Task: give the experimental result for Ni0.793W0.207 (film, as-electrodeposited, nanocrystalline, 4.7 nm grains).
Answer: Vickers hardness 635 kgf/mm²

Task: give the experimental result for Si3N4 (ceramic, alpha/beta phase ratio 40/60, field-assisted sintered, HV5).
Answer: Vickers hardness 1930 kgf/mm²

Q: What Vickers hardness has been measured for VC (fcc, 50 g load)?
A: 2100 kgf/mm².

Q: What Vickers hardness has been measured for Ti?
A: 60 kgf/mm².

Q: What Vickers hardness has been measured for Tb ((10-10) face, prismatic face)?
A: 30 kgf/mm².

Q: What Vickers hardness has been measured for FeO (wustite, approximate, inclusion in steel)?
A: 430 kgf/mm².

Task: give the experimental result for Nb0.9947Rh0.0053 (77 K).
Answer: Vickers hardness 221 kgf/mm²

Task: give the experimental result for V2Ti3O9 (schreyerite).
Answer: Vickers hardness 1150 kgf/mm²